Experimental results

TlBr (from elastic constants, elastic) | measured | Debye temperature 115 K
Nb0.952Mo0.048 | measured | Debye temperature 247 K
Ni (Fm-3m, fcc, approximate, calorimetric) | measured | Debye temperature 425 K
NdRu4As12 (filled skutterudite, fit with additional Einstein term for Nd, calorimetric) | measured | Debye temperature 370 K
Ar (Fm-3m, fcc) | measured | Debye temperature 92 K
Ca (best fit of Debye curve to heat capacity over the range, calorimetric, 22 to 62 K) | measured | Debye temperature 226 K
RbF (Fm-3m, NaCl structure, from Debye-Waller factors, diffraction, 298 K) | measured | Debye temperature 216 K
Ce2Mg3(NO3)12(H2O)24 (approximate, low-temperature lattice specific heat, calorimetric) | measured | Debye temperature 60 K
HfN (Fm-3m, B1, computed per mole of metal atoms only, calorimetric) | measured | Debye temperature 421 K
NH4Cl (CsCl type, diffraction, 298 K) | measured | Debye temperature 268 K
K (Im-3m, bcc, 298 K) | measured | Debye temperature 100 K
Sb2Te3 | measured | Debye temperature 160 K